Experimental results

Be(PO3)2 (II) by measurement -> monoclinic angle β 106.73 °